Reported measurements

| formula | magnetic anisotropy constant [MJ/m³], experimental |
|---|---|
| Fe0.1Ni0.9 (293 K) | -0.0007 |
| Co (K1, uniaxial, hexagonal c easy axis, 298 K) | 0.41 |
| YCo4B (4 K) | -0.4 |
| Co (hcp, 298 K) | 0.41 |
| Mn1.9Fe1.1O4 (90 K) | -0.012 |
| FePt (P4/mmm, film, L1_0, uniaxial Ku, MBE film grown at 300 C on Pt underlayer) | 1.5 |
| Fe (K1, with K2 taken as 0, 298 K) | 0.044 |
| HfCo7 (orthorhombic) | 1.6 |